Values from experiment

| formula | heat capacity [J/(mol K)], lab-measured |
|---|---|
| FeCO3 (298 K) | 82 |
| Mn (mean over temperature range, 287 to 370 K) | 28 |
| Ti (298.15 K) | 25 |
| HfCl4 (298 K) | 120 |
| Eu2O3 (cubic, 298 K) | 125 |
| Pt (298 K) | 24 |
| Zn (mean over the range, 273 to 373 K) | 25 |
| Pb (293 to 373 K) | 26 |
| CaSO4(H2O)2 (298 K) | 191 |
| PbO (293 K) | 48 |
| SiO2 (low quartz, 298 K) | 45 |
| Mg | 25 |